NbSi2 (hexagonal) by measurement -> density 5.6 g/cm³
TiCl4 (solid state) by measurement -> density 2.06 g/cm³
UO2(MoO2(OH)2)5 (mourite) by measurement -> density 4.225 g/cm³
Tl3AsS3 (R3m, ellisite, calculated from X-ray cell) by measurement -> density 7.18 g/cm³
As2S3 (298 K) by measurement -> density 3.4 g/cm³
K (given as specific gravity) by measurement -> density 0.8621 g/cm³
Sb (hexagonal, 298 K) by measurement -> density 6.684 g/cm³
Ce15B8N25 (rhombohedral, calculated from X-ray cell) by measurement -> density 6.56 g/cm³